| composition | unit cell, experimental |
|---|---|
| RbLaSiS4 (orthorhombic) | a = 17.284 Å, b = 6.672 Å, c = 6.529 Å |
| MoN0.65 (film, cubic, oriented on MgO, grown at 120 mTorr) | a = 4.25 Å |
| AgInP2O7 (monoclinic) | a = 7.487 Å, b = 8.262 Å, c = 9.838 Å |
| KZnF3 (Pm-3m, cubic perovskite type (E21)) | a = 4.06 Å |
| GdCdIn (P63/mmc, CaIn2 type) | a = 4.845 Å, c = 7.398 Å |
| GdFe10V2 (I4/mmm, ThMn12 type) | a = 8.518 Å, c = 4.778 Å |
| CrCl3 (R-3, FeCl3 type) | a = 6 Å |
| FeSO4(H2O)7 (monoclinic) | a = 14.07 Å, b = 6.5 Å, c = 11.04 Å |
| Al2SiO4F2 (topaz) | a = 4.65 Å, b = 8.8 Å, c = 8.4 Å |
| Na4Al3Si3O12Cl (P-43n, sodalite) | a = 8.9 Å |
| Na2BaSnS4 (tetragonal) | a = 10.103 Å, c = 8.005 Å |
| Na2Ca2(Al2Si3O10)3(H2O)8 (mesolite) | b = 6.55 Å, c = 18.48 Å |
| UTc3C0.65 (face-centred cubic, upper carbon limit of phase) | a = 4.148 Å |
| CsScF4 (TlAlF4-related) | a = 7.984 Å, c = 6.796 Å |
| Bi4O7 (triclinic pyrochlore-type) | a = 10.412 Å, b = 11.11 Å, c = 10.718 Å |
| LaOF (P4/nmm, γ, tetragonal, stabilised by excess fluoride) | a = 4.091 Å, c = 5.852 Å |
| NH4Zr2(PO4)3 (rhombohedral) | a = 8.676 Å, c = 24.288 Å |
| SnP2O3Cl8 | a = 9.418 Å, b = 10.681 Å, c = 8.42 Å |
| LaFeO3 (orthorhombic perovskite) | a = 5.556 Å, b = 5.563 Å, c = 7.854 Å |
| GdCo3B2 (P6/mmm, 298 K) | a = 5.056 Å |
| Cs3Bi(NO2)6 | a = 11.21 Å |
| Mn3O4 (tetragonal spinel) | a = 8.151 Å |
| Ag2BaGeSe4 (orthorhombic) | a = 7.117 Å |
| Am2O3 (hexagonal) | a = 3.817 Å, c = 5.971 Å |